Values from experiment

formula, source, superconducting temperature [K]
"Ce3PdIn11 (P4/mmm, sample-dependent, possibly not intrinsic)", experimental, 0.42
"Zr (α, hexagonal)", experimental, 0.53
YBa2Cu3O7 (onset; nominal O7), experimental, 96
"Rb3C60 (powder, nominal composition from 3:1 mixture, shielding onset fraction at least 7%)", experimental, 30
SrTiO3 (conducting sample), experimental, 0.43
"YBa2Cu3O7 (film, (100)-oriented film, zero resistance)", experimental, 89.7
"In (I4/mmm, tetragonal, In type)", experimental, 3.4
"Nb3Si (Pm-3n, A15)", experimental, 6.9
"Nb3Au (Pm-3n, film, A15, approximate, near-stoichiometric diffusion layers in wires)", experimental, 10.3
"Zn (P63/mmc, hcp)", experimental, 0.875
LuRh4B4, experimental, 11.76
"Ta (Im-3m, bcc)", experimental, 4.3
CW2 (fcc cubic), experimental, 5.2
"La1.85Ba0.15CuO4 (onset, slightly oxygen deficient)", experimental, 32
LaNiPO, experimental, 3
"Tl0.5Pb0.5Sr2CuO5 (P4/mmm, polycrystal, 1201, onset, 850 C in Ag bag, quenched, oxygen nonstoichiometric)", experimental, 60